Reported measurements

composition & method & resistivity [μΩ cm] \\
\hline
Be (annealed, commercially pure, 293.15 K) & experiment & 4 \\
Ga (along principal axis 2, 298 K) & experiment & 17.3 \\
Li (359.75 K) & experiment & 12.17 \\
Ni0.799Fe0.170Mo0.031 (nominal composition) & experiment & 60 \\
Sn (ideal, residual resistivity subtracted, 80 K) & experiment & 2.15 \\
Lu (polycrystal, 298 K) & experiment & 60 \\
W (along [111], 90 K) & experiment & 0.843 \\
Zr (298 K) & experiment & 41.4 \\
Ti (film, thin film after annealing at 350 C) & experiment & 70 \\
Au (approximate, 293 K) & experiment & 2.4 \\
Y & experiment & 56 \\
K3C60 (polycrystal, at 60 GHz, approximate, 298 K) & experiment & 5000 \\